Q: What refractive index has been measured for C (at 226.5 nm, diamond, type IIA)?
A: 2.7.

Task: give the experimental result for HIO3 (at 580 nm, α, greatest principal value, 293 K).
Answer: refractive index 2

Task: give the experimental result for MgO (long-wavelength limit, n infinity).
Answer: refractive index 1.7

Q: What refractive index has been measured for Na3VO4(H2O)12 (at 589 nm, along c, 298 K)?
A: 1.5.

Q: What refractive index has been measured for BeAlSiO4(OH) (at 589 nm, euclase, least principal value)?
A: 1.7.

Task: give the experimental result for HfO2 (film, average over visible range, sputtered Hf oxidized at 400 C).
Answer: refractive index 1.9

Task: give the experimental result for LiNbO3 (at 1064 nm, in the basal plane).
Answer: refractive index 2.2

Q: What refractive index has been measured for ZnTe (visible)?
A: 3.

Q: What refractive index has been measured for HAl(UO2)4(PO4)4(H2O)16 (at 589 nm, sabugalite, middle principal value)?
A: 1.6.

Q: What refractive index has been measured for NH4H2PO4 (tetragonal, 298 K)?
A: 1.5.

Q: What refractive index has been measured for SiC (at 2000 nm, 298 K)?
A: 2.6.

Task: give the experimental result for CuCl (at 546 nm).
Answer: refractive index 2